Reported measurements

According to lab measurements, Si (donor, substitutional, quenched sample, for Rh) has a defect level below the conduction band of 0.52 eV.